Values from experiment

ZnO (valence band maximum relative to vacuum) by measurement -> ionisation energy 7.47 eV
InP (photoemission threshold) by measurement -> ionisation energy 5.7 eV
O2 (solid) by measurement -> ionisation energy 10.5 eV
Si ((111) face) by measurement -> ionisation energy 5.1 eV
AlSb (photothreshold) by measurement -> ionisation energy 5.22 eV
InP by measurement -> ionisation energy 5.75 eV
WSe2 (p-type, exfoliated bulk crystal) by measurement -> ionisation energy 5.8 eV
InAs (photoemission threshold) by measurement -> ionisation energy 5.3 eV
GaP (approximate) by measurement -> ionisation energy 6 eV
CdTe (film, sintered nanocrystal film, surface in air) by measurement -> ionisation energy 5.23 eV
Cu2O by measurement -> ionisation energy 5.4 eV
Bi2Te3 (photoemission threshold) by measurement -> ionisation energy 5.3 eV
AgBr by measurement -> ionisation energy 6 eV
Xe (solid) by measurement -> ionisation energy 9.7 eV
GaSb (photoemission threshold) by measurement -> ionisation energy 4.8 eV
TiO2 (I41/amd, anatase, valence band maximum relative to vacuum) by measurement -> ionisation energy 7.3 eV
CuSbS2 (film, hydrazine solution-processed film) by measurement -> ionisation energy 5.25 eV
HgSe by measurement -> ionisation energy 5.8 eV
Se by measurement -> ionisation energy 6 eV
SnO (film, p-type, measured in air) by measurement -> ionisation energy 4.65 eV